Values from experiment

Experiment gives TiO (Fm-3m, NaCl type, stoichiometric, about 16% vacant lattice sites) a density of 4.93 g/cm³.

Experiments find that Mo (polycrystal, 99.95% pure, 0.45 mm rolled sheet, fully dense) has a density of 10.2 g/cm³.

Experiments find that NaAlSi2O6(H2O) (analcime, specific gravity) has a density of 2.27 g/cm³.

Experiments find that Fe5Si3 (P63/mcm, Mn5Si3 type) has a density of 6.46 g/cm³.

Experiment gives Hg3Te2BrI (monoclinic, calculated from lattice parameters) a density of 7.585 g/cm³.

Experiments find that Ar (solid, solid, below 84 K) has a density of 1.8 g/cm³.

Experiment gives Sm2Pb4Se7 (cubic, experimental) a density of 7.96 g/cm³.

Experiments find that NaNO3 (soda nitre, specific gravity) has a density of 2.27 g/cm³.

Experiments find that Na2S(H2O)5 (orthorhombic, 298 K) has a density of 1.58 g/cm³.

Experiments find that ZrSiO4 (I41/amd, zircon, high (undamaged) zircon) has a density of 4.7 g/cm³.

Experiments find that Pd3Pb2Se2 (experimental density) has a density of 9.89 g/cm³.

Experiments find that La(UO2)2(VO4)(V2O7) (P212121, X-ray density) has a density of 5.276 g/cm³.

Experiments find that HfB has a density of 12.8 g/cm³.

Experiment gives GdF3 (orthorhombic) a density of 7.05 g/cm³.

Experiment gives MgSiO3 a density of 3.18 g/cm³.

Experiment gives Al2O3 (R-3c, polycrystal, corundum, theoretical density, 298 K) a density of 3.987 g/cm³.

Experiments find that FeAsO4(H2O)2 (scorodite) has a density of 3.3 g/cm³.

Experiment gives CuGa2O4 (Fd-3m, spinel) a density of 6.17 g/cm³.

Experiments find that Ba2InSbO6 (tetragonal) has a density of 7.33 g/cm³.

Experiments find that Gd2SiO5 (1.0% Ce-doped) has a density of 6.7 g/cm³.

Experiments find that SrSO4 (Pnma, celestite) has a density of 3.971 g/cm³.

Experiments find that Na2ZrSi4O11 (vlasovite, natural mineral, specific gravity) has a density of 2.97 g/cm³.

Experiments find that Cu5FeS4 (Pbca, bornite) has a density of 5.08 g/cm³.

Experiments find that Lu (hcp) has a density of 9.841 g/cm³.